Laboratory data

Task: give the experimental result for Ca3Fe2Sn3O12 (Ia-3d, garnet).
Answer: unit cell a = 12.728 Å

Q: What unit cell has been measured for MgGa2 (oP24)?
A: a = 6.802 Å, b = 16.35 Å, c = 4.111 Å.

Task: give the experimental result for SiAs (GaTe type).
Answer: unit cell a = 15.98 Å, b = 3.668 Å, c = 9.529 Å

Q: What unit cell has been measured for Mn3Rh (cubic, paramagnetic state)?
A: a = 3.81 Å.

Task: give the experimental result for ScCo3B2 (P6/mmm, 298 K).
Answer: unit cell a = 4.889 Å

Q: What unit cell has been measured for Hg2.9SbF6 (I41/amd)?
A: a = 7.655 Å, c = 12.558 Å.

Q: What unit cell has been measured for NaTaO3 (orthorhombic perovskite (GdFeO3 type))?
A: a = 5.484 Å, b = 5.521 Å, c = 7.795 Å.

Q: What unit cell has been measured for RbFeSe2?
A: a = 7.474 Å, b = 12.091 Å, c = 5.662 Å.

Task: give the experimental result for In(OH)3 (Im-3, dzhalindite).
Answer: unit cell a = 7.95 Å

Task: give the experimental result for Nb3Al (cubic).
Answer: unit cell a = 5.186 Å

Task: give the experimental result for Co(NH3)6Cl2 (Fm-3m, K2PtCl6 type (J11)).
Answer: unit cell a = 10.12 Å

Q: What unit cell has been measured for Lu5Ni19B6 (P6/mmm, 298 K)?
A: a = 4.943 Å.

Q: What unit cell has been measured for GaN (P63mc, wurtzite, unstrained, 298 K)?
A: c = 5.185 Å.

Q: What unit cell has been measured for HgY (Pm-3m, CsCl type, 298 K)?
A: a = 3.682 Å.

Task: give the experimental result for CaAl2Si3O10(H2O)3 (scolecite, Fd setting).
Answer: unit cell a = 18.508 Å, b = 18.981 Å, c = 6.527 Å

Q: What unit cell has been measured for Na0.2002Ca0.7998Mg0.4270Fe0.5730Si2O6 (pyroxene, synthetic)?
A: a = 9.761 Å, b = 8.937 Å, c = 5.261 Å.

Task: give the experimental result for NH4PO3 (IV).
Answer: unit cell a = 14.5 Å, b = 4.62 Å, c = 11 Å

Q: What unit cell has been measured for MnRhAs?
A: c = 3.715 Å.

Q: What unit cell has been measured for Sn (α (grey tin))?
A: a = 6.481 Å.

Q: What unit cell has been measured for Ni50Mn26.25Ga23.75 (Fm-3m, powder, L21, 298 K)?
A: a = 5.8 Å.

Q: What unit cell has been measured for S (rhombohedral)?
A: a = 10.9 Å, c = 4.27 Å.

Task: give the experimental result for Mg(H2O)6SnCl6 (S6_1).
Answer: unit cell a = 10.71 Å, c = 11.01 Å

Task: give the experimental result for RhHg2 (P4/mmm, PtHg2 type).
Answer: unit cell c = 2.99 Å

Q: What unit cell has been measured for W2C (P63/mmc, hexagonal)?
A: a = 3.002 Å, c = 4.75 Å.